Measured properties

[experimental] K2Se: density = 2.3 g/cm³
[experimental] Ba(Er0.5Nb0.5)O3 (perovskite-type): density = 7 g/cm³
[experimental] (Na2O)0.10(B2O3)0.90 (amorphous, annealed glass, batch composition): density = 2.038 g/cm³
[experimental] Cs2S6 (P-1, triclinic): density = 3.076 g/cm³
[experimental] NiO (trigonal, X-ray density, 296 K): density = 6.79 g/cm³
[experimental] Na2CO3(H2O)7: density = 1.5 g/cm³
[experimental] ZnCO3 (R-3c, smithsonite, X-ray density): density = 4.43 g/cm³
[experimental] U (α (orthorhombic), 293 K): density = 19.1 g/cm³
[experimental] NdBN2 (monoclinic): density = 6.27 g/cm³
[experimental] Cs (298 K): density = 1.93 g/cm³
[experimental] Sn (β, 293 K): density = 7.28 g/cm³
[experimental] Sb2O3 (Pccn, valentinite): density = 5.76 g/cm³
[experimental] ZrO2 (ceramic, printed as specific gravity): density = 5.9 g/cm³
[experimental] Ni3Zr: density = 8.3 g/cm³
[experimental] Ba4Ga5As8 (monoclinic, calculated from X-ray cell, 200 K): density = 5.7 g/cm³
[experimental] As8S9 (P2/c, alacranite, calculated from cell): density = 3.43 g/cm³
[experimental] Tl2SnTe5 (tetragonal, X-ray density, calculated from lattice parameters): density = 7.4 g/cm³
[experimental] UO3 (β, monoclinic): density = 8.25 g/cm³
[experimental] CaS (cubic, theoretical density): density = 2.61 g/cm³
[experimental] Ca3Fe4(AsO4)4(OH)6(H2O)3 (mazapilite, specific gravity, natural mineral): density = 3.562 g/cm³
[experimental] KBF3(CN) (orthorhombic): density = 2.026 g/cm³
[experimental] Mg1.8Fe0.2SiO4 (Pnma, olivine, 600 K): density = 3.322 g/cm³
[experimental] Sn (Fd-3m, α (grey, diamond), 293 K): density = 5.769 g/cm³
[experimental] NiAs (nickeline): density = 7.8 g/cm³
[experimental] V2C (specific gravity): density = 5.75 g/cm³
[experimental] Ce (given as specific gravity): density = 6.77 g/cm³
[experimental] KAl3Si3O10(OH)2 (C2/c, muscovite, calculated from unit cell): density = 2.83 g/cm³
[experimental] CaTiO3 (perovskite, orthorhombic, mineral, specific gravity): density = 4 g/cm³
[experimental] Ta (monofilament): density = 16.88 g/cm³
[experimental] Ba3Zn2Fe24O41 (P63/mmc, Z-type hexaferrite, X-ray density): density = 5.37 g/cm³
[experimental] NaAlSi2O6(H2O) (Ia-3d, analcime): density = 2.27 g/cm³
[experimental] Er (hcp (α), 293 K): density = 9.06 g/cm³